## KN3 (I4/mcm, tetragonal, F5_2)
Measured results
unit cell: a = 6.09 Å, c = 7.06 Å

## CeB4 (P4/mbm, UB4 type)
Measured results
unit cell: a = 7.205 Å, c = 4.09 Å

## Te (trigonal)
Measured results
unit cell: a = 4.445 Å, c = 5.91 Å

## Hg3CrO4S2 (edoylerite, monoclinic)
Measured results
unit cell: b = 14.819 Å

## Eu2GeS4 (α, monoclinic, 298 K)
Measured results
unit cell: a = 6.639 Å

## Mg14Nd2Y (β, cubic)
Measured results
unit cell: a = 22 Å

## Fe0.5Al1.5GeO5 (mullite type)
Measured results
unit cell: a = 7.702 Å, b = 7.861 Å, c = 2.955 Å

## Mn (I-43m, A12, 293 K)
Measured results
unit cell: a = 8.894 Å

## YbGeSe3 (triclinic)
Measured results
unit cell: a = 8.34 Å, b = 8.54 Å, c = 11.68 Å

## IrB1.5 (monoclinic, approximate composition)
Measured results
unit cell: b = 2.91 Å, c = 6.099 Å

## C (β-carbyne)
Measured results
unit cell: a = 8.24 Å, c = 7.68 Å

## YbSm2S4 (I-43d, Th3P4 type, source notes 1000-1300 C)
Measured results
unit cell: a = 8.43 Å

## KAlSi3O8 (high sanidine, 298 K)
Measured results
unit cell: a = 8.615 Å, b = 13.031 Å, c = 7.177 Å

## NaNO2 (orthorhombic, class mmm)
Measured results
unit cell: a = 5.33 Å, b = 5.68 Å, c = 3.69 Å

## Ca2Sm8(SiO4)6O2 (P63/m, apatite)
Measured results
unit cell: a = 9.44 Å, c = 6.93 Å

## Cu2(AsO4)Cl
Measured results
unit cell: a = 6.877 Å, b = 6.589 Å, c = 4.929 Å

## ZrGe2 (ZrSi2 type)
Measured results
unit cell: a = 3.789 Å, b = 14.957 Å, c = 3.76 Å

## Ca5C60 (sc)
Measured results
unit cell: a = 14.01 Å

## ErCoGa (TiNiSi type)
Measured results
unit cell: a = 6.973 Å, b = 4.35 Å, c = 6.98 Å

## Mg3Sb2 (P-3m1, La2O3 type)
Measured results
unit cell: a = 4.582 Å, c = 7.244 Å

## CsUO2(NO3)3 (R-3c, hexagonal cell)
Measured results
unit cell: a = 9.64 Å, c = 19.51 Å

## Gd2Co14B (P42/mnm, tetragonal, 298 K)
Measured results
unit cell: a = 8.61 Å

## LaFe0.67Ge1.33 (P6/mmm, AlB2 type)
Measured results
unit cell: a = 4.223 Å, c = 4.316 Å

## Co3W10C4 (K (hexagonal), approximate composition)
Measured results
unit cell: a = 7.848 Å, c = 7.848 Å

## Er2Co7B3 (P6/mmm, 298 K)
Measured results
unit cell: c = 12.87 Å

## CrTiF5 (monoclinic)
Measured results
unit cell: a = 7.98 Å, b = 7.65 Å, c = 7.7 Å

## AgNbO3 (orthorhombic Pbcm, 573 K)
Measured results
unit cell: a = 5.558 Å, b = 5.592 Å, c = 15.771 Å

## HfO2 (face-centered cubic)
Measured results
unit cell: a = 5.11 Å

## Ca3SiO4Br2 (triclinic cell)
Measured results
unit cell: a = 8.005 Å, b = 8.72 Å, c = 11.749 Å

## Ni2PSn (Ni2PSn type, annealed at 700 °C, in Ni-P-Sn multiphase sample)
Measured results
unit cell: b = 3.593 Å

## BaAl2Si2O8 (paracelsian, monoclinic)
Measured results
unit cell: a = 8.58 Å, b = 9.583 Å, c = 9.08 Å

## CuFe2O4 (tetragonally distorted spinel)
Measured results
unit cell: a = 8.22 Å, c = 8.71 Å